C (Fd-3m, film, diamond, ultrananocrystalline CVD film, 3-5 nm grains, sp2 grain boundaries) | lab-measured | Young's modulus 967 GPa
SiO2 (amorphous, film, thermal oxide, 298 K) | lab-measured | Young's modulus 66 GPa
Si (along [110], 293 K) | lab-measured | Young's modulus 167.5 GPa
PbTiO3 (298 K) | lab-measured | Young's modulus 81 GPa
Fe0.9902Mo0.0098 (minor C, Si, Mn, 0.27% Ni impurities, 298 K) | lab-measured | Young's modulus 209.37 GPa
Th | lab-measured | Young's modulus 70 GPa
Fe (293 K) | lab-measured | Young's modulus 196.13 GPa
Fe (Im-3m) | lab-measured | Young's modulus 205 GPa
Si (quasi-isotropic, 298 K) | lab-measured | Young's modulus 161.61 GPa
Ni75Si8B17 (amorphous) | lab-measured | Young's modulus 70 GPa
W (drawn wire fibre) | lab-measured | Young's modulus 400 GPa
MgO (whiskers) | lab-measured | Young's modulus 310.1 GPa
Sc (α, 300 K) | lab-measured | Young's modulus 74.4 GPa
Sn (body-centred tetragonal) | lab-measured | Young's modulus 52.96 GPa
Cu (from single-crystal elastic compliances, along [100], 298 K) | lab-measured | Young's modulus 66.9 GPa
Si3N4 (ceramic, hot-pressed, typical value) | lab-measured | Young's modulus 290 GPa
Be | lab-measured | Young's modulus 309 GPa
Fe (polycrystal, commercially pure) | lab-measured | Young's modulus 206.84 GPa
KTaO3 | lab-measured | Young's modulus 316 GPa
Al (polycrystal, wrought, electrical-conductor grade, annealed, 298 K) | lab-measured | Young's modulus 68.9 GPa
MgF2 (surface modulus of uncoated optical substrate) | lab-measured | Young's modulus 136 GPa
SiC (ceramic, α, sintered, 298 K) | lab-measured | Young's modulus 405 GPa
Al (80 K) | lab-measured | Young's modulus 77.6 GPa
C (monolayer, graphene, suspended membrane, effective thickness 0.335 nm, in the basal plane) | lab-measured | Young's modulus 1000 GPa